composition & method & magnetic order \\
\hline
CePt2 (Fd-3m, MgCu2 type) & experiment & antiferromagnetic \\
CeAl2 (incommensurately modulated) & experiment & antiferromagnetic \\
V8O15 & experiment & antiferromagnetic \\
Fe3O4 (magnetite, 300 K) & experiment & ferrimagnetic \\